Experimental results

Na4V2O7 (hexagonal) was studied experimentally, and its melting point equals 654 °C. Al2O3 (R-3c, corundum, ruby, about 0.05 wt% Cr2O3) was studied experimentally, and its melting point equals 2050 °C. TlPbI3 (perovskite-like) was studied experimentally, and its melting point equals 346 °C. As measured, Rb3FeCl5 is found to have a melting point of 467 °C. As measured, CdIn6Se10 (incongruent) is found to have a melting point of 850 °C. PCl5 was studied experimentally, and its melting point equals 166 °C. Ni was studied experimentally, and its melting point equals 1460 °C. As measured, PdCl2 is found to have a melting point of 678 °C. AlAs was studied experimentally, and its melting point equals 1750 °C. As measured, Pd (cubic) is found to have a melting point of 1550 °C. KCr(SO4)2(H2O)12 (Pa-3) was studied experimentally, and its melting point equals 89 °C. As measured, KSn3Cl7 is found to have a melting point of 208 °C. As measured, KHg2 is found to have a melting point of 275 °C. Na2WO4 was studied experimentally, and its melting point equals 696 °C. As measured, CaBr2(H2O)6 (congruent, hydrate in water system) is found to have a melting point of 34 °C. As measured, Ce2O3 is found to have a melting point of 2140 °C. As measured, ZnSiAs2 (or peritectic or liquidus temperature) is found to have a melting point of 1070 °C. As measured, RbI(SO2)4 is found to have a melting point of 14 °C. (XeF2)2(VF5) (incongruent) was studied experimentally, and its melting point equals 44 °C. As measured, Ag0.798Pd0.202 (melting point or solidus) is found to have a melting point of 1070 °C. As measured, PuSi (congruent) is found to have a melting point of 1580 °C. As measured, BaSiO3 is found to have a melting point of 1600 °C. As measured, Nb2C (hcp) is found to have a melting point of 3090 °C. As measured, K2LaI5 is found to have a melting point of 527 °C.